Reported measurements

compound, source, linear thermal expansion coefficient [10⁻⁶/K]
"CaCO3 (aragonite, from polynomial fit to data, along c, 273 K)", experimental, 32.4
"SiO2 (polycrystal, quartz)", experimental, 12
Si (200 K), experimental, 1.5
"Mg (polycrystal, extruded, microwave sintered powder, 98.5% purity, 0.12% porosity)", experimental, 28.6
"CaMg0.5AlSi1.5O6 (C2/c, clinopyroxene, along a*, 298 to 973 K)", experimental, 6.9
"LaNbO4 (C2/c, monoclinic fergusonite-type, average below the monoclinic-tetragonal transition)", experimental, 14
TaB2 (hexagonal), experimental, 8.46
"NaF (Fm-3m, rock-salt, 10.538 K)", experimental, 0.0161